Measurements on PdF2 (rutile, to high-pressure cubic PdF2; approximate, 298 K) yield a transition pressure of 50 kbar.